{"formula": "Mo0.25V0.25Ti1.5Zr0.5 (bcc)", "source": "measured", "Vickers hardness [kgf/mm²]": 408.6}
{"formula": "Pt0.678Rh0.322 (annealed; 20% Rh, taken as weight percent)", "source": "measured", "Vickers hardness [kgf/mm²]": 90}
{"formula": "Pu (α, 298 K)", "source": "measured", "Vickers hardness [kgf/mm²]": 250}
{"formula": "Pd77.5Si16.5Cu6 (amorphous, fast-quenched metallic glass, before peening)", "source": "measured", "Vickers hardness [kgf/mm²]": 467}
{"formula": "RhSb2", "source": "measured", "Vickers hardness [kgf/mm²]": 650}
{"formula": "Si3N4", "source": "measured", "Vickers hardness [kgf/mm²]": 1686}
{"formula": "TiN (film, approximate value for hard coatings)", "source": "measured", "Vickers hardness [kgf/mm²]": 2000}
{"formula": "Fe (1073 K)", "source": "measured", "Vickers hardness [kgf/mm²]": 10}
{"formula": "V2C (P63/mmc, hexagonal, Fe2N type)", "source": "measured", "Vickers hardness [kgf/mm²]": 3000}
{"formula": "C (Fd-3m, diamond, approximate)", "source": "measured", "Vickers hardness [kgf/mm²]": 10000}
{"formula": "V (carbothermal starting metal, 99.766 wt.% pure)", "source": "measured", "Vickers hardness [kgf/mm²]": 110}
{"formula": "BN (film, cubic, 1 um film on high-speed steel, ion-beam-assisted deposition)", "source": "measured", "Vickers hardness [kgf/mm²]": 5000}